ThO2 (for U, 2073 to 2273 K) by measurement -> diffusion prefactor D0 0.00011 cm²/s
Mo (Im-3m, bcc, for C) by measurement -> diffusion prefactor D0 0.012 cm²/s
Ti (Im-3m, β, for Mn, 1673 to 1923 K) by measurement -> diffusion prefactor D0 0.059 cm²/s
Pb0.913In0.087 (for Pb) by measurement -> diffusion prefactor D0 0.015 cm²/s
Si (float-zone Si, K implanted at 50 keV at room temperature, for K, 773 to 1073 K) by measurement -> diffusion prefactor D0 1.1e-08 cm²/s
UO2 (Fm-3m, fluorite, nominally stoichiometric, for U) by measurement -> diffusion prefactor D0 0.65 cm²/s
Fe (Im-3m, α, bcc, for Fe) by measurement -> diffusion prefactor D0 2.01 cm²/s
NaCl (high-temperature branch, above 550 C, for Na) by measurement -> diffusion prefactor D0 3.13 cm²/s
Fe (Im-3m, α, for D, 573 to 1173 K) by measurement -> diffusion prefactor D0 0.000555 cm²/s
Fe (α, for C) by measurement -> diffusion prefactor D0 0.008 cm²/s
Cu (fcc, dilute limit, for T) by measurement -> diffusion prefactor D0 0.0061 cm²/s
Zr (α, for V, 873 to 1123 K) by measurement -> diffusion prefactor D0 1.1e-08 cm²/s